In the laboratory, CoO (Fm-3m, rock-salt) shows a unit cell of a = 4.259 Å.
In the laboratory, Sr3MgNb2O9 (ceramic, perovskite) shows a unit cell of a = 5.638 Å, c = 6.92 Å.
In the laboratory, YbC6 (P63/mmc, first-stage graphite intercalation compound) shows a unit cell of a = 4.32 Å, c = 9.147 Å.
In the laboratory, TiC (Fm-3m, NaCl type (B1)) shows a unit cell of a = 4.315 Å.
In the laboratory, Na1.71Mg0.71Al10.29O17 (β''-Al2O3) shows a unit cell of a = 5.61 Å, c = 33.54 Å.
According to lab measurements, Sr (Fm-3m, fcc, 298 K) has a unit cell of a = 6.087 Å.
According to lab measurements, Fe0.912O (Fm-3m, NaCl type) has a unit cell of a = 4.282 Å.
In the laboratory, PtTl (P6/mmm, B35) shows a unit cell of a = 5.61 Å, c = 4.64 Å.